Experimental results

Si3N4 (ceramic, apparent density, commercial substrate, likely contains sintering aids) was studied experimentally, and its density equals 3.22 g/cm³.

As measured, GdB6 (cubic) is found to have a density of 5.32 g/cm³.

Li2SiO3 (amorphous) was studied experimentally, and its density equals 2.33 g/cm³.

As measured, Gd2SiO5 (P21/c, monoclinic P) is found to have a density of 6.71 g/cm³.